formula	unit cell (measured)
PrAg2In (Fm-3m, Cu2MnAl type)	a = 7.075 Å
Ga2S3 (α, monoclinic)	a = 12.637 Å, b = 6.41 Å, c = 7.03 Å
CaMgSi2O6 (diopside (clinopyroxene))	a = 9.7 Å, b = 8.9 Å, c = 5.3 Å
Pb4(S2O3)O2(OH)2 (sidpietersite, triclinic)	b = 6.502 Å
Sn (I41/amd, beta (white tin), average of several determinations, 298 K)	a = 5.832 Å, c = 3.182 Å
Tl2Pt5S6	a = 6.971 Å, b = 6.941 Å, c = 11.088 Å
Ca5Cl(PO4)3 (P63/m, H5_7 type)	a = 9.57 Å, c = 6.81 Å
Cu2.5Ta4O12 (Pm-3, polycrystal, A-site-deficient perovskite, cubic, rapidly cooled from 1025 C, oxygen content 12+delta)	a = 7.527 Å
Tl2Ba2CaCu2O8 (Tl-2212)	a = 3.87 Å, c = 29.3 Å
CeFe4As12 (Im-3, filled skutterudite)	a = 8.296 Å
MnPd (P4/mmm, CuAuI type, face-centred tetragonal cell, 298 K)	a = 4.07 Å, c = 3.58 Å
CoAsS (F1 type)	a = 5.56 Å
Sr(Co0.5W0.5)O3 (tetragonal)	a = 7.89 Å, c = 7.98 Å
SiC (P63mc, 2H)	c = 5.031 Å
MnF3 (powder, monoclinic, VF3 type, 291 K)	a = 8.904 Å, b = 5.037 Å, c = 13.448 Å
Ca4La3Ce3(SiO4)6(OH)2 (P63/m, apatite)	a = 9.52 Å, c = 7.01 Å
HoVO3 (orthorhombic)	a = 5.276 Å, b = 5.592 Å, c = 7.576 Å
Mg2TiO4	a = 8.42 Å
Cu0.706Zn0.294 (polycrystal, 30 wt% Zn, after ECAP 2 passes)	a = 3.676 Å
AsPd3 (DO_e)	a = 9.986 Å, c = 4.83 Å
Tb2S3 (α)	a = 7.303 Å, b = 15.2 Å, c = 3.901 Å
Ni6GeS2 (nuwaite, tetragonal)	a = 3.65 Å
(PbS)1.12VS2 (monoclinic misfit layer, VS2 sublattice)	c = 23.948 Å
Al22Fe3Ti8 (Pm-3m)	a = 3.944 Å